Laboratory data

Experiments find that SrBi2Ta2O9 (relaxation activation energy, for O) has a vacancy migration energy of 0.97 eV. Experiment gives LiCl (for Li, 583 to 843 K) a vacancy migration energy of 0.41 eV. Experiment gives Au a vacancy migration energy of 0.68 eV.